CF0.5 possesses a band gap of approximately 2.2 eV.

The band gap of YB2C2 is 0 eV, as it is metallic.